NaFeF4 (for Fe, 90 K) | lab-measured | hyperfine field 379 kOe
Fe (Sn-119 impurity in Fe host, for Sn, 100 K) | lab-measured | hyperfine field 81 kOe
Pd1.75MnSb (high-field pattern of two-pattern fit, for Sb, 100 K) | lab-measured | hyperfine field 526 kOe
EuS (for Eu) | lab-measured | hyperfine field 332 kOe
Fe7S8 (pyrrhotite, second of three iron sites, for Fe) | lab-measured | hyperfine field 255 kOe
SrFe12O19 (2b site, for Fe, 300 K) | lab-measured | hyperfine field 425 kOe
Fe (at dilute implanted 175Lu impurity in the host, for Lu, 300 K) | lab-measured | hyperfine field 483 kOe
Co2VGa (Co site, low temperature, for Co) | lab-measured | hyperfine field 15 kOe
Fe0.99Ir0.01 (at 193Ir in iron metal, for Ir) | lab-measured | hyperfine field 1430 kOe
HgCr2Se4 (Fd-3m, polycrystal, spinel, isotropic part, for Se, 4.2 K) | lab-measured | hyperfine field 91.7 kOe
CuCr2Se4 (Fd-3m, spinel, for Cu, 77 K) | lab-measured | hyperfine field 70.6 kOe
Fe2.83O4 (Fe2+ B site, for Fe, 77 K) | lab-measured | hyperfine field 503 kOe
Fe2.5Cr0.5O4 (Fd-3m, spinel, octahedral Fe2.5+, for Fe, 298 K) | lab-measured | hyperfine field 431 kOe
Gd3Fe5O12 (garnet, tetrahedral site, for Fe, 303 K) | lab-measured | hyperfine field 397 kOe
CuFe2O4 (cubic, A and B sites unresolved, for Fe, 300 K) | lab-measured | hyperfine field 473 kOe
Sm3Fe5O12 (Ia-3d, garnet, dilute 151Eu on Sm sites from 151Sm source, one of three fields, for Eu, 4.2 K) | lab-measured | hyperfine field 634 kOe
Ho0.19Lu0.81 (low temperature, in 37.2 kOe applied field, for Lu) | lab-measured | hyperfine field 22 kOe
Pd1.5MnSb (high-field pattern of two-pattern fit, for Sb, 100 K) | lab-measured | hyperfine field 443 kOe
Sr2FeMoO6 (perovskite, for Fe, 298 K) | lab-measured | hyperfine field 315 kOe
Fe (at dilute Ga impurity nuclei in iron host, for Ga, 4.2 K) | lab-measured | hyperfine field 110 kOe
Fe3B (saturation value, one of three Fe sites, for Fe) | lab-measured | hyperfine field 284 kOe
EuS (for Eu, 0 K) | lab-measured | hyperfine field 342 kOe
Fe(OH)3 (for Fe, 5 K) | lab-measured | hyperfine field 480 kOe
FeOOH (powder, goethite, natural, in sedimentary rock, possibly Al/Ti substituted, for Fe, 78 K) | lab-measured | hyperfine field 487 kOe